Measured properties

Experiment gives MgO (mean, 293 to 973 K) a linear thermal expansion coefficient of 14 10⁻⁶/K.
Experiments find that La0.84Sr0.16MnO3 (ceramic, 1173 K) has a linear thermal expansion coefficient of 13 10⁻⁶/K.